## ZrO2 (cubic)
Experimental results
melting point: 2680 °C

## Pb3TeO5 (congruent)
Experimental results
melting point: 690 °C

## AlBr3
Experimental results
melting point: 97 °C

## TeI (in SnI4 + TeI reaction product mixture)
Experimental results
melting point: 183 °C

## Na2WO4 (orthorhombic)
Experimental results
melting point: 692 °C

## KI
Experimental results
melting point: 677 °C

## BaI2 (melts with decomposition)
Experimental results
melting point: 711 °C

## Mn3Al2(SiO4)3 (spessartine garnet)
Experimental results
melting point: 1200 °C

## BaS
Experimental results
melting point: 2230 °C

## Ag3AsS3
Experimental results
melting point: 488 °C

## K2S2O7
Experimental results
melting point: 414 °C

## Si2F6
Experimental results
melting point: -18 °C

## Pb(ClO4)2(H2O)3
Experimental results
melting point: 84 °C

## Pb(ReO4)2
Experimental results
melting point: 562 °C

## H3PO4(H2O)0.5
Experimental results
melting point: 29 °C

## K4P2O7
Experimental results
melting point: 1090 °C

## Nd
Experimental results
melting point: 1020 °C

## K3Cu(CN)4
Experimental results
melting point: 398 °C

## CeO2
Experimental results
melting point: 2500 °C

## HgTeO3
Experimental results
melting point: 510 °C

## Eu2SiO4 (congruent)
Experimental results
melting point: 1960 °C

## S (α, rhombic)
Experimental results
melting point: 113 °C

## NaAlSi3O8 (albite)
Experimental results
melting point: 1110 °C

## H2 (solid)
Experimental results
melting point: -259 °C